Values from experiment

compound, source, cohesive energy [kcal/mol]
Cu (evaporation energy), measured, 81
GaN (four-coordinate structure), measured, 206
"Hf (enthalpy of atomisation at 298 K, 298.15 K)", measured, 148
"Tl (atomization enthalpy at 298 K, 298 K)", measured, 43.55
"Fe (enthalpy of atomization at 298 K, 298 K)", measured, 99.3
C (enthalpy of formation of gaseous atoms), measured, 170.9
"Mg (sublimation enthalpy at 298 K, 298 K)", measured, 35.6
ZnO, measured, 173.8
"GaP (F-43m, zincblende)", measured, 174
"Sc (heat of sublimation to monatomic gas at 298 K, 298 K)", measured, 89.9
"BeS (F-43m, zincblende)", measured, 200.8
"Ar (solid, at the melting point)", measured, 1.8
"Cd (enthalpy of formation of gaseous atoms at 298 K, 298 K)", measured, 26.7
BaO (six-coordinate structure), measured, 235
Cu (standard enthalpy of formation of gaseous atoms), measured, 81
"La (heat of atomization at 25 C, 298 K)", measured, 103
"W (enthalpy of atomisation at 298 K, 298 K)", measured, 205.5
SnBr2 (298 K), measured, 193
Na (heat of vaporization to atoms), measured, 26
Os (enthalpy of sublimation), measured, 187.4
"Pb (Fm-3m, fcc, atomization enthalpy at 298 K, 298 K)", measured, 47
Pt (heat of sublimation at melting point), measured, 132.2
"Ca (heat of atomization at 25 C, 298 K)", measured, 46.04
"Al (enthalpy of formation of the gas at 0 K, 0 K)", measured, 77.44